| composition | linear thermal expansion coefficient [10⁻⁶/K], measured |
|---|---|
| Pu (α, 350 K) | 56 |
| CoSi2 (298 K) | 9.4 |
| PuP (Fm-3m, NaCl type) | 9.7 |
| Mo5Si3 (I4/mcm, powder, W5Si3 type, along a, 293 to 773 K) | 6.4 |